Sb (gray) was studied experimentally, and its heat of fusion equals 18.87 kJ/mol. I2 was studied experimentally, and its heat of fusion equals 15.8 kJ/mol. As measured, AgI is found to have a heat of fusion of 9.4 kJ/mol. As measured, H2O (ice) is found to have a heat of fusion of 6.027 kJ/mol. As measured, FeBr2 (P-3m1, C6 type) is found to have a heat of fusion of 46 kJ/mol. Cu (fcc) was studied experimentally, and its heat of fusion equals 12.98 kJ/mol. As measured, Gd (cI) is found to have a heat of fusion of 10.05 kJ/mol. Mo (Im-3m, bcc) was studied experimentally, and its heat of fusion equals 36 kJ/mol. Ta was studied experimentally, and its heat of fusion equals 37 kJ/mol. O2 (cubic (phase at the melting point)) was studied experimentally, and its heat of fusion equals 0.448 kJ/mol. NbCl5 was studied experimentally, and its heat of fusion equals 35.56 kJ/mol. As measured, Ag is found to have a heat of fusion of 10.67 kJ/mol. As measured, Mg is found to have a heat of fusion of 8.8 kJ/mol. As measured, Zr(BH4)4 is found to have a heat of fusion of 17.99 kJ/mol. As measured, MgBr2 (P-3m1, hexagonal) is found to have a heat of fusion of 39.33 kJ/mol. BrF5 (solid) was studied experimentally, and its heat of fusion equals 5.66 kJ/mol.